Measured properties

Researchers measured HoP5O14 (type II) and found that its unit cell is a = 12.88 Å, b = 12.77 Å, c = 12.42 Å.

When NbN0.80 (P-6m2, WC type, may be stabilised by impurities such as oxygen) is measured, the unit cell is a = 2.95 Å, c = 2.772 Å.

When Pd3Zr (hP16) is measured, the unit cell is a = 5.612 Å, c = 9.235 Å.

Researchers measured NH4Ga2(GaGe3)O10(OH)2 (mica) and found that its unit cell is a = 5.42 Å, b = 9.33 Å, c = 10.96 Å.

Researchers measured TlAg(PO3)2 and found that its unit cell is a = 7.436 Å, b = 13.331 Å, c = 6.161 Å.

Researchers measured KAl0.945B0.055Si3O8 (sanidine, bulk synthesis composition) and found that its unit cell is a = 8.602 Å, b = 13.011 Å, c = 7.171 Å.

Researchers measured CaTiO3 (perovskite, pseudocubic doubled cell, natural mineral (Zermatt)) and found that its unit cell is a = 7.59 Å.

When LiDyP2Se6 is measured, the unit cell is a = 6.678 Å, b = 7.32 Å, c = 9.586 Å.

When Gd(OH)3 (P63/m) is measured, the unit cell is a = 6.345 Å, c = 3.63 Å.

Researchers measured H2O (P63/mmc, ice Ih, 223.15 K) and found that its unit cell is a = 4.51 Å, c = 7.34 Å.

When ZrNiH3 (CrB type) is measured, the unit cell is a = 3.53 Å, b = 10.48 Å, c = 4.3 Å.

Researchers measured Rb0.4Zn0.4V1.6F6 (hexagonal tungsten bronze, orthorhombic deformation) and found that its unit cell is a = 7.42 Å, b = 12.817 Å, c = 7.564 Å.

When Cs2Au2Cl6 (body-centred tetragonal) is measured, the unit cell is a = 7.49 Å, c = 10.87 Å.

When NaCaHSiO4 (monoclinic, unique axis c, gamma 122 deg) is measured, the unit cell is a = 5.71 Å, b = 5.45 Å, c = 7.03 Å.

When Sm2CoGa8 (P4/mmm, Ho2CoGa8 type) is measured, the unit cell is a = 4.264 Å, c = 11.14 Å.

When Cr1.15Na0.34Se2 (rhombohedral) is measured, the unit cell is a = 3.617 Å, c = 38.99 Å.

When Cu3FeS8 (fukuchilite) is measured, the unit cell is a = 5.58 Å.

Researchers measured ZnO (P63mc) and found that its unit cell is a = 3.249 Å, c = 5.206 Å.

When MgCr2O4 (Fd-3m, spinel, quenched from 1300 C) is measured, the unit cell is a = 8.321 Å.

Researchers measured Ca10(PO4)6Cl2 (apatite, prepared at 1000 °C) and found that its unit cell is a = 9.634 Å, c = 6.783 Å.

Researchers measured Re3B (orthorhombic) and found that its unit cell is a = 2.89 Å, b = 9.313 Å, c = 7.258 Å.

Researchers measured Li2FeSiO4 (Pmn2_1) and found that its unit cell is a = 6.26 Å, b = 5.32 Å.

When CaB6O10(H2O)5 (gowerite) is measured, the unit cell is a = 11.03 Å, b = 16.4 Å.

When Rb3C60 (Fm-3m, fcc) is measured, the unit cell is a = 14.384 Å.